Values from experiment

compound & method & reflectance [%] \\
\hline
CuFe2S3 (at 546 nm, cubic cubanite) & experiment & 35 \\
Pt (at 589 nm, cubic) & experiment & 72 \\
Cu (Fm-3m, at 5000 nm, fcc) & experiment & 99 \\
Ag (film, at 1000 nm) & experiment & 98 \\
Ge (at 10600 nm, crystalline, typical value, 298 K) & experiment & 36 \\
Ag (film, at 400 nm, freshly evaporated opaque coating) & experiment & 89 \\
Cu6As (P63/mmc, at 700 nm, algodonite) & experiment & 68 \\
Pb14As6S23 (P21/m, at 580 nm, jordanite, R2, higher polarised reflectance) & experiment & 41 \\
Ni (at 550 nm, polished) & experiment & 64 \\
AuAgTe4 (P2/c, at 640 nm, sylvanite, R1, lower-reflectance polarisation, polished section) & experiment & 52 \\
Al (film, at 1500 nm, fresh evaporated opaque film) & experiment & 97 \\
PbS (at 370 nm, galena, polished ore, in air, mean of many measurements) & experiment & 48 \\
FeTiO3 (R-3, at 420 nm, ilmenite, minimum) & experiment & 19 \\
Cu6SnWS8 (at 640 nm, kiddcreekite) & experiment & 24 \\
Fe2O3 (at 546 nm, maghemite (γ)) & experiment & 24 \\
Al (film, at 1000 nm) & experiment & 94 \\
Hg3(CO3)(OH)(H2O)2 (Pbca, at 640 nm, peterbaylissite, R2, higher-reflectance polarisation) & experiment & 11 \\
Al2O3 (at 11000 nm, sapphire) & experiment & 63 \\
GaSb (at 619.9 nm, derived from measured dielectric function) & experiment & 49 \\
Mo (at 10000 nm, band 9-11 um, 298 K) & experiment & 94 \\
CuFe2S3 (cubanite, visible light) & experiment & 35 \\
Pb4FeSb6S14 (at 472 nm, jamesonite, in the basal plane) & experiment & 36 \\
FeAs2 (at 600 nm, löllingite, in air, unpolarised, mean over grains, natural mineral) & experiment & 53 \\
WS2 (at 589 nm, tungstenite, in the basal plane) & experiment & 50 \\